When GaN (shallow donor, activation energy, depends on dopant concentration, for Si) is measured, the defect level below the conduction band is 17 meV.
When Si (donor, 1s(A1) ground state, for N) is measured, the defect level below the conduction band is 45 meV.